Na2WO4(H2O)2 (at 589 nm) by measurement -> refractive index 1.6
BaSO4 (at 589 nm, rhombic, least principal value) by measurement -> refractive index 1.6